By experiment, one obtains for SiC (6H, along c, 300 K) an electron mass of 2 m_e.
By experiment, one obtains for Ga0.47In0.53As (F-43m, zincblende, 298 K) an electron mass of 0.04 m_e.
By experiment, one obtains for CuBr an electron mass of 0.25 m_e.
By experiment, one obtains for InP (k = 0 minimum) an electron mass of 0.073 m_e.
By experiment, one obtains for PbTe (band edge, L point, transverse) an electron mass of 0.024 m_e.
Measurements on CuBr (F-43m, zincblende) yield an electron mass of 0.25 m_e.
By experiment, one obtains for GaP (F-43m, zinc blende, transverse) an electron mass of 0.25 m_e.
By experiment, one obtains for PbTe an electron mass of 0.38 m_e.
Measurements on CdS (from Cl donor Zeeman splitting, along c) yield an electron mass of 0.18 m_e.
Measurements on InAs (1e+17 carriers per cm³, n-type, liquid-nitrogen temperature, 77 K) yield an electron mass of 0.031 m_e.
By experiment, one obtains for CdTe (cubic) an electron mass of 0.096 m_e.
Measurements on InSb (F-43m, zincblende, conductivity, 77 K) yield an electron mass of 0.0145 m_e.